Laboratory data

Experiment gives SbI3 (three closer neighbours, for Sb-I) a bond length of 2.9 Å.
Experiment gives NaCl (rock salt, for Na-Cl) a bond length of 2.8 Å.
Experiments find that NaBr (for Na-Br, 298 K) has a bond length of 3 Å.
Experiments find that PtSb2 (pyrite type, for Pt-Sb, 298 K) has a bond length of 2.7 Å.
Experiment gives Fe3(SO4)4(H2O)2 (mean over ferric iron octahedron, for Fe-O) a bond length of 2 Å.
Experiments find that LuRuB2 (orthorhombic LuRuB2 type, average within metal layer, for Lu-Ru) has a bond length of 3 Å.
Experiment gives Ni2Mo6S8 (mean distance within Mo6 cluster, for Mo-Mo) a bond length of 2.7 Å.
Experiments find that LiNi0.85Co0.15O2 (R-3m, Ni on Li 3b site, site average, for Ni-O) has a bond length of 2.1 Å.
Experiments find that NaV2O4F (V-O2 bond, for V-O) has a bond length of 2 Å.
Experiments find that Mg3Al2Si3O12 (Ia-3d, pyrope, mean over SiO4 tetrahedron, for Si-O) has a bond length of 1.6 Å.
Experiment gives ZrI3 (for Zr-I) a bond length of 2.9 Å.
Experiments find that Cu(NH3)4(NO2)2 (equatorial, for Cu-N) has a bond length of 2 Å.
Experiments find that GaAs (deduced from lattice constant, for Ga-As) has a bond length of 2.4 Å.
Experiments find that NH4H2PO4 (I-42d, for P-O) has a bond length of 1.5 Å.
Experiments find that BaBiO3 (C2/m, type 2 polymorph, monoclinic I2/m, Bi2 site, average of 6 bonds, for Bi-O, 298 K) has a bond length of 2.2 Å.
Experiment gives BaCdO2 (shortest Cd-O, 2 of 5 neighbours, for Cd-O) a bond length of 2.2 Å.
Experiments find that Yb (P63/mmc, hcp (A3), for Yb-Yb, 293 K) has a bond length of 3.9 Å.
Experiment gives Gd9.33(SiO4)6O2 (apatite, mean over ninefold-coordinated 4f Gd site, for Gd-O) a bond length of 2.5 Å.
Experiments find that MgAlBO4 (sinhalite, mean of six, octahedral Al, for Al-O) has a bond length of 1.9 Å.
Experiment gives FeP4 (monoclinic, average over the six metal-P bonds, for Fe-P) a bond length of 2.3 Å.
Experiment gives U3Co7B2 (P63/mmc, Dy3Ni7B2 type, for Co-B) a bond length of 2 Å.
Experiment gives Sr (Fm-3m, α, fcc, for Sr-Sr, 298 K) a bond length of 4.3 Å.
Experiments find that KAlF4 (P21/m, monoclinic, for Al-F, 4 K) has a bond length of 1.8 Å.
Experiment gives NH4HF2 (solid, N to F distance across N-H...F hydrogen bond, for N-F) a bond length of 2.8 Å.
Experiment gives PbO (to the nearer group of four oxygens, for Pb-O) a bond length of 2.3 Å.
Experiments find that K2TcN(S2CO)2(H2O)2 (P21/c, for Tc-N) has a bond length of 1.6 Å.
Experiment gives Mg2SiO4 (Fd-3m, ringwoodite, for Mg-O) a bond length of 2.1 Å.
Experiments find that KLi2BO3 (Pnma, two of the three B-O bonds, for B-O) has a bond length of 1.4 Å.
Experiment gives LiDy(PO3)4 (C2/c, shortest Dy-O in DyO8 polyhedron, for Dy-O, 298 K) a bond length of 2.3 Å.
Experiment gives Mn3Zn0.93N (Pm-3m, polycrystal, antiperovskite, for Mn-N, 295 K) a bond length of 1.9 Å.
Experiments find that SbBr3 (one short intramolecular bond, for Sb-Br) has a bond length of 2.5 Å.
Experiment gives N3P3Br6 (Pnma, N(1)-P(2), for N-P) a bond length of 1.6 Å.